formula	density (lab-measured) [g/cm³]
ZnCO3 (rhombohedral, 298 K)	4.4